Measured properties

Ge (diamond, transverse) was studied experimentally, and its electron mass equals 0.08 m_e.

As measured, InSb (isotropic, band edge at k = 0) is found to have an electron mass of 0.014 m_e.

CdTe (polaron mass, at resonance energy 0.29 meV) was studied experimentally, and its electron mass equals 0.096 m_e.

AgBr (polaron mass, extrapolated to 0 K) was studied experimentally, and its electron mass equals 0.2875 m_e.

As measured, Si (conductivity) is found to have an electron mass of 0.26 m_e.

CdInS2 (tetragonal (β)) was studied experimentally, and its electron mass equals 0.172 m_e.

As measured, Ge (transverse) is found to have an electron mass of 0.0819 m_e.

Ge (L-valley, transverse) was studied experimentally, and its electron mass equals 0.08 m_e.

As measured, Bi2Te3 (density-of-states) is found to have an electron mass of 0.45 m_e.

ZnSe (cubic (Td)) was studied experimentally, and its electron mass equals 0.15 m_e.

CuInSe2 (I-42d, chalcopyrite) was studied experimentally, and its electron mass equals 0.08 m_e.

As measured, InSb (F-43m, zincblende) is found to have an electron mass of 0.012 m_e.

Al0.48In0.52As (film, MBE grown on InP) was studied experimentally, and its electron mass equals 0.1 m_e.

As measured, InAs (zone centre) is found to have an electron mass of 0.023 m_e.

InGaZnO4 (amorphous, film, carrier density above 1e19 cm-3) was studied experimentally, and its electron mass equals 0.34 m_e.

Hg0.9Cd0.1Te (6.2e+16 carriers per cm³, at Fermi level, degenerate n-type, 300 K) was studied experimentally, and its electron mass equals 0.01 m_e.